Researchers measured NdRu2Si2 (below 10 K; sine-modulated at higher temperature) and found that its magnetic order is ferromagnetic.
When CeAl (orthorhombic, metamagnet with ++-- alternation) is measured, the magnetic order is antiferromagnetic.
Researchers measured Fe (Fm-3m, γ, fcc, stabilised fcc Fe at low temperature) and found that its magnetic order is antiferromagnetic.
Researchers measured La0.5Ca0.45K0.05MnO3 (Pnma, powder, orthorhombic perovskite, Pbnm) and found that its magnetic order is ferromagnetic.
Researchers measured MnTe2 (pyrite) and found that its magnetic order is antiferromagnetic.
When Mn3Pt (Pm-3m, Cu3Au type, triangular non-collinear, below 365 K) is measured, the magnetic order is antiferromagnetic.
Researchers measured Ga0.8Fe1.2O3 and found that its magnetic order is ferrimagnetic.
When Mn3Al2Ge3O12 (Ia-3d, noncollinear) is measured, the magnetic order is antiferromagnetic.
When MnCO3 (rhodochrosite, canted, weak ferromagnetism) is measured, the magnetic order is antiferromagnetic.
Researchers measured Ni48.8Mn29.7Ga21.5 (14M martensite) and found that its magnetic order is ferromagnetic.
When HoMo6S8 is measured, the magnetic order is ferromagnetic.
When EuSe (zero field; ferromagnetic in small applied field) is measured, the magnetic order is antiferromagnetic.